By experiment, one obtains for Si (intrinsic (low dopant concentration), for P) a diffusion prefactor D0 of 3.85 cm²/s. By experiment, one obtains for GaAs (with Q = 2.27 eV, for Ag) a diffusion prefactor D0 of 25 cm²/s. By experiment, one obtains for Cr0.112Fe0.115Ni0.773 (polycrystal, for Fe, 1286 to 1536 K) a diffusion prefactor D0 of 1.73 cm²/s. Measurements on Pb0.657Tl0.343 (for Pb, 480 to 596 K) yield a diffusion prefactor D0 of 0.367 cm²/s.